Values from experiment

- CdCr2S4 (Fd-3m, spinel, approximate, 300 K): optical gap (experimental) 1.6 eV
- Sb2Se3 (film, electrodeposited, annealed at 200 C, optical absorption): optical gap (experimental) 1.2 eV